[measured] V0.85Nb0.15 (intrinsic diffusion coefficient, for Nb, 1677 to 2023 K): diffusion prefactor D0 = 0.049 cm²/s
[measured] Th (Fm-3m, α, fcc, for H, 573 to 1173 K): diffusion prefactor D0 = 0.0029 cm²/s
[measured] Ni (for Al, 1070 to 1250 K): diffusion prefactor D0 = 1.1 cm²/s
[measured] Pr (P63/mmc, polycrystal, dhcp, for Zn, 876 to 1040 K): diffusion prefactor D0 = 0.18 cm²/s
[measured] SiO2 (amorphous, fused silica, molecular diffusion, for O2): diffusion prefactor D0 = 0.00028 cm²/s
[measured] U (polycrystal, β, for Co, 964 to 1036 K): diffusion prefactor D0 = 0.015 cm²/s
[measured] Pd (for H): diffusion prefactor D0 = 0.0022 cm²/s
[measured] Fe0.879Si0.121 (polycrystal, for Fe, 1073 to 1373 K): diffusion prefactor D0 = 0.8 cm²/s
[measured] Si (neutral defect component, equilibrium, for In): diffusion prefactor D0 = 0.79 cm²/s
[measured] Fe (Im-3m, ferrite (α), for O): diffusion prefactor D0 = 0.037 cm²/s
[measured] Cu0.335Zn0.665 (γ, chemical interdiffusion coefficient, for Zn, 798 to 923 K): diffusion prefactor D0 = 0.0028 cm²/s
[measured] Ti (Im-3m, polycrystal, β, higher-energy term of two listed, for P, 1223 to 1873 K): diffusion prefactor D0 = 5 cm²/s
[measured] Cu (for Fe): diffusion prefactor D0 = 1.4 cm²/s
[measured] Nb (dilute, for Fe, 1673 to 2323 K): diffusion prefactor D0 = 1.5 cm²/s
[measured] Si (for Na, 803 to 1073 K): diffusion prefactor D0 = 0.0016 cm²/s
[measured] Ti (polycrystal, beta, for Be, 1188 to 1573 K): diffusion prefactor D0 = 0.8 cm²/s
[measured] Mo0.5Nb0.5 (interdiffusion, for Mo, 2073 to 2438 K): diffusion prefactor D0 = 1000 cm²/s
[measured] Mg (for Mg, 740 to 908 K): diffusion prefactor D0 = 1.5 cm²/s
[measured] ZnS (depends on firing atmosphere, for S): diffusion prefactor D0 = 21600 cm²/s
[measured] TiO0.807 (high-temperature form, defective NaCl structure, for Ti): diffusion prefactor D0 = 0.3 cm²/s
[measured] Fe (Fm-3m, polycrystal, γ, for V, 1210 to 1607 K): diffusion prefactor D0 = 0.62 cm²/s
[measured] Cr (for N, 338 to 463 K): diffusion prefactor D0 = 0.016 cm²/s
[measured] Ge (electronically intrinsic, for Sb, 873 to 1193 K): diffusion prefactor D0 = 17 cm²/s
[measured] NaCl (intrinsic region, for Na, 833 to 993 K): diffusion prefactor D0 = 3.2 cm²/s